[measured] GaAs (film, 1.6e+20 carriers per cm³, p-type, heavily C-doped epilayer, Hall): hole mobility = 47 cm²/(V s)
[measured] ZnO (film, 3e+20 carriers per cm³, p-type, As-doped from GaAs substrate, annealed at 700 C, after 180 days, Hall): hole mobility = 26.6 cm²/(V s)
[measured] Bi2Te3 (2.4e+19 carriers per cm³, p-type, Sn-doped, 42 ppm Sn by weight, 298 K): hole mobility = 168 cm²/(V s)
[measured] InSb (zinc blende): hole mobility = 1250 cm²/(V s)
[measured] ZnTe (F-43m, zincblende, 300 K): hole mobility = 110 cm²/(V s)
[measured] ZnSe (film, 1.8e+17 carriers per cm³, p-type, N-doped, Hall, 293 K): hole mobility = 33.7 cm²/(V s)
[measured] As2Te3 (lightly doped, 300 K): hole mobility = 80 cm²/(V s)
[measured] In0.53Ga0.47As (film, 2e+19 carriers per cm³, p-type, Mg-doped LPE epilayer, 300 K): hole mobility = 140 cm²/(V s)
[measured] CdS (purest material, drift, 300 K): hole mobility = 50 cm²/(V s)
[measured] Cu2BaSnS4 (p-type): hole mobility = 10 cm²/(V s)
[measured] GaAs (undoped, drift, 300 K): hole mobility = 400 cm²/(V s)
[measured] BiCuSeO (undoped sample, approximate value, 300 K): hole mobility = 10 cm²/(V s)
[measured] Ge (relatively pure, lattice scattering limited, 300 K): hole mobility = 1900 cm²/(V s)
[measured] ZnTe (film, 2.6e+16 carriers per cm³, zincblende, polycrystalline, 1 at.% Cu, annealed 450 C, Hall, 298 K): hole mobility = 18 cm²/(V s)
[measured] Si (film, 1e+16 carriers per cm³, p-type, 0.5 um (100) film on (100) spinel, Hall): hole mobility = 30 cm²/(V s)
[measured] Mg2Ge (Fm-3m, 77 K): hole mobility = 1180 cm²/(V s)
[measured] Si (1.3e+12 carriers per cm³, p-type, B-doped, Hall, 298 K): hole mobility = 381 cm²/(V s)
[measured] Sb2Te3 (R-3m, film, 1.7e+19 carriers per cm³, p-type, 67 nm thick epitaxial film, in the basal plane, Hall, 298 K): hole mobility = 229 cm²/(V s)
[measured] FeSi2 (film, β, polycrystalline film, p-type, Hall, 300 K): hole mobility = 1 cm²/(V s)
[measured] Cu2O (film, 1e+16 carriers per cm³, p-type, grown by atomic layer deposition): hole mobility = 19 cm²/(V s)
[measured] ZnO (film, 2.8e+19 carriers per cm³, Ga-doped, N-implanted polycrystalline film, annealed in N2 at 400 C, Hall): hole mobility = 0.6 cm²/(V s)
[measured] C (diamond, lightly doped, 300 K): hole mobility = 1600 cm²/(V s)
[measured] C (Fd-3m, diamond): hole mobility = 1800 cm²/(V s)
[measured] Si (Fd-3m, diamond, lattice mobility, 300 K): hole mobility = 450 cm²/(V s)
[measured] In7SbTe6 (5e+18 carriers per cm³, p-type, 300 K): hole mobility = 440 cm²/(V s)
[measured] Ge (Fd-3m, diamond): hole mobility = 1700 cm²/(V s)
[measured] Sb2Se3 (along c): hole mobility = 42 cm²/(V s)
[measured] In0.53Ga0.47As (film, 4.5e+19 carriers per cm³, p-type, Mg-doped LPE epilayer, Yb added to melt, 300 K): hole mobility = 150 cm²/(V s)
[measured] Si (cubic, 300 K): hole mobility = 480 cm²/(V s)
[measured] ZnO (film, 4.5e+17 carriers per cm³, approximate, p-type, N-doped, MBE-grown, Hall): hole mobility = 1 cm²/(V s)
[measured] GaN (film, 8e+15 carriers per cm³, cubic, p-type, not intentionally doped, Hall, 298 K): hole mobility = 50 cm²/(V s)
[measured] Si (approximate, carrier density below about 1E16 per cm3, 298 K): hole mobility = 475 cm²/(V s)